Laboratory data

[experimental] Co (573 K): thermal conductivity = 69 W/(m K)
[experimental] BN (F-43m, c-BN (zincblende)): thermal conductivity = 700 W/(m K)
[experimental] Bi (473 K): thermal conductivity = 7.211 W/(m K)
[experimental] SiO2 (amorphous, fused silica, 673 K): thermal conductivity = 1.8 W/(m K)
[experimental] TiO2 (ceramic, approximate, 673 K): thermal conductivity = 3.8 W/(m K)
[experimental] ZrN (Fm-3m, B1): thermal conductivity = 16.75 W/(m K)
[experimental] SiO2 (amorphous, fused silica): thermal conductivity = 1.31 W/(m K)
[experimental] Zn (300 K): thermal conductivity = 116 W/(m K)
[experimental] Se (gray (trigonal), in the basal plane, 373 K): thermal conductivity = 1.39 W/(m K)
[experimental] Si (173 K): thermal conductivity = 341.9 W/(m K)
[experimental] W (bulk, 298 K): thermal conductivity = 173 W/(m K)
[experimental] Cd (273 to 373 K): thermal conductivity = 92.2 W/(m K)
[experimental] W (773 K): thermal conductivity = 133 W/(m K)
[experimental] Al2O3 (ceramic, nominal 99.5% Al2O3, specific gravity 3.89, 293 K): thermal conductivity = 35.6 W/(m K)
[experimental] YbB6 (ceramic, lattice part, Wiedemann-Franz electronic part subtracted, hot-pressed sample, 298 K): thermal conductivity = 10.9 W/(m K)
[experimental] ZnO (filler material): thermal conductivity = 26 W/(m K)
[experimental] SiO2 (amorphous, 1273 K): thermal conductivity = 2.68 W/(m K)
[experimental] Be (293 K): thermal conductivity = 218.11 W/(m K)
[experimental] Nd2Zr2O7 (Fd-3m, ceramic, pyrochlore, approximate value, 673 K): thermal conductivity = 1.37 W/(m K)
[experimental] ZrSiO4 (zircon, 1273 K): thermal conductivity = 4 W/(m K)
[experimental] PbTe (cubic, 300 K): thermal conductivity = 2.3 W/(m K)
[experimental] Nb2SnC (298 K): thermal conductivity = 17.5 W/(m K)
[experimental] Hg (solid, in the basal plane, 86 K): thermal conductivity = 28.9 W/(m K)
[experimental] Fe (673 K): thermal conductivity = 50 W/(m K)
[experimental] BeO (ceramic, 99.5% pure, 473 K): thermal conductivity = 151 W/(m K)
[experimental] (Y0.25Yb0.25Er0.25Lu0.25)2(Zr0.5Hf0.5)2O7: thermal conductivity = 1.4 W/(m K)
[experimental] Cu (573 K): thermal conductivity = 372 W/(m K)
[experimental] Lu1.94Yb0.06O3 (Ia-3, bixbyite, 3 mol% Yb doped, 298 K): thermal conductivity = 10.8 W/(m K)
[experimental] W (1500 K): thermal conductivity = 100 W/(m K)
[experimental] Pb (commercially pure, 293 K): thermal conductivity = 34.6 W/(m K)
[experimental] Y2O3 (300 K): thermal conductivity = 15 W/(m K)
[experimental] Mo (1800 K): thermal conductivity = 91 W/(m K)